Values from experiment

PrBa2Cu3O7 (saturated moment, for Pr) by measurement -> ordered moment 0.74 μB
YMn2O5 (Mn3+ site, helical order, for Mn, 4.2 K) by measurement -> ordered moment 3.25 μB
UOS (P4/nmm, PbFCl type, for U) by measurement -> ordered moment 2 μB
ErRh4B4 (polycrystal, ordered basal-plane moment, low-temperature phase, for Er) by measurement -> ordered moment 5.6 μB
La2CuO4 (orthorhombic, maximum among annealed crystals, for Cu) by measurement -> ordered moment 0.6 μB
V2O3 (monoclinic, antiferromagnetic phase, for V) by measurement -> ordered moment 1.2 μB
NiS (P63/mmc, NiAs type, low-temperature antiferromagnetic phase, approximate, for Ni) by measurement -> ordered moment 1.7 μB
Dy2Ba4Cu7O15 (powder, approximate, saturation value, for Dy, along c) by measurement -> ordered moment 7 μB